composition, source, cohesive energy [eV per atom]
"F (solid, atomization enthalpy at 0 K, 0 K)", experimental, 0.84
N2 (solid), experimental, 4.91
Sr, experimental, 1.8
Mn (heat of sublimation), experimental, 2.8937
SrF2, experimental, 5.28